Values from experiment

Researchers measured NaNO2 (1s, for Na) and found that its core-level binding energy is 1071.4 eV. Researchers measured Na2MoO4 (3d3/2, for Mo) and found that its core-level binding energy is 235 eV. When PuO2 (4f7/2, for Pu) is measured, the core-level binding energy is 426.1 eV. Researchers measured GaAs (3d, chemically etched surface, for As) and found that its core-level binding energy is 41.2 eV.